- IrO2 (tetragonal): unit cell (experimental) a = 4.499 Å, c = 3.146 Å